[experimental] Au0.51Cd0.49 (198Au tracer, for Au, 713 to 823 K): diffusion prefactor D0 = 0.61 cm²/s
[experimental] Cu (dilute, for Ni): diffusion prefactor D0 = 0.76 cm²/s
[experimental] Si (extrinsic, p > ni; D = D0 exp(-Ea/kT)(p/ni), for B): diffusion prefactor D0 = 1.52 cm²/s
[experimental] K0.61Na0.39AlSi3O8 (alkali feldspar, in air, for Ba, along perpendicular to [001]): diffusion prefactor D0 = 2900 cm²/s
[experimental] Zr (P63/mmc, polycrystal, α, for Nb, 1013 to 1130 K): diffusion prefactor D0 = 6.6e-06 cm²/s
[experimental] W (for S, 2153 to 2453 K): diffusion prefactor D0 = 2.2e-05 cm²/s
[experimental] Cu0.52Zn0.48 (for Zn, 772 to 991 K): diffusion prefactor D0 = 0.0035 cm²/s
[experimental] Fe0.942Ni0.058 (polycrystal, for Ni, 1433 to 1663 K): diffusion prefactor D0 = 2.11 cm²/s
[experimental] Fe (α, paramagnetic, for Fe, 1082 to 1174 K): diffusion prefactor D0 = 1.67 cm²/s
[experimental] Fe0.82V0.18 (polycrystal, paramagnetic range, for V, 1153 to 1473 K): diffusion prefactor D0 = 3.9 cm²/s
[experimental] Co2SiO4 (Pnma, olivine, at unit SiO2 activity, for Co): diffusion prefactor D0 = 6500 cm²/s
[experimental] TiFeH (for H): diffusion prefactor D0 = 0.00072 cm²/s
[experimental] Cu (for P, 847 to 1319 K): diffusion prefactor D0 = 0.0031 cm²/s
[experimental] Si (for Sb): diffusion prefactor D0 = 5.6 cm²/s
[experimental] Al (for Zr): diffusion prefactor D0 = 728 cm²/s
[experimental] Ti0.85Nb0.15 (for Nb, 1153 to 1533 K): diffusion prefactor D0 = 0.0015 cm²/s